Laboratory data

NaCa2Al4(CO3)4(OH)8Cl (P4/nmm, tunisite, for Na-Cl) | lab-measured | bond length 3.075 Å
GaN (P63mc, wurtzite, for Ga-N) | lab-measured | bond length 1.96 Å
Pr2Si2O7 (P21/c, G-type, mean terminal bond, Si(2) tetrahedron, for Si-O) | lab-measured | bond length 1.578 Å
Pu2S3 (I-43d, Th3P4 type, for Pu-S) | lab-measured | bond length 2.912 Å
Zn3(BO3)2 (C2/c, monoclinic, Zn(2)-O(6), for Zn-O) | lab-measured | bond length 2.018 Å
Co2SiO4 (olivine, mean over SiO4 tetrahedron, for Si-O) | lab-measured | bond length 1.636 Å
PuTe (Fm-3m, NaCl type, for Pu-Te) | lab-measured | bond length 3.09 Å
Xe (solid, for Xe-Xe) | lab-measured | bond length 4.36 Å
BiPS4 (Ibca, shortest, for Bi-S) | lab-measured | bond length 2.68 Å
Th2Co7 (P63/mmc, powder, α, Ce2Ni7 type, for Th-Co) | lab-measured | bond length 2.84 Å
Hg2(NO2)2 (P21/c, for Hg-O) | lab-measured | bond length 2.244 Å
PuAl3 (P63/mmc, PuAl3 type, for Pu-Al) | lab-measured | bond length 3.01 Å
Gd (for Gd-Gd) | lab-measured | bond length 3.57 Å
La (α, hexagonal, for La-La, 293 K) | lab-measured | bond length 3.74 Å
As2Te3 (3 short bonds, for As-Te) | lab-measured | bond length 2.708 Å
BN (tetrahedrally bonded form, for B-N) | lab-measured | bond length 1.57 Å
FeS (P4/nmm, mackinawite, for Fe-S, 298 K) | lab-measured | bond length 2.26 Å
AgCl (Fm-3m, rock salt, for Ag-Cl, 293 K) | lab-measured | bond length 2.78 Å
BeO (P63mc, wurtzite, to the one neighbour along the axis, for Be-O, along c) | lab-measured | bond length 1.64 Å
CsUF6 (for U-F) | lab-measured | bond length 2.057 Å
AgCNO (Cmcm, orthorhombic, for N-O) | lab-measured | bond length 1.25 Å
K1.24Lu3Nb6Cl15O6 (mean, inner Cl ligand, for Nb-Cl) | lab-measured | bond length 2.507 Å
V6O11 (mean in octahedron 2 (V3-V4), for V-O) | lab-measured | bond length 1.967 Å
Ba8Pt4Yb3O17.5 (Pm-3m, shortest Ba-O, for Ba-O) | lab-measured | bond length 2.835 Å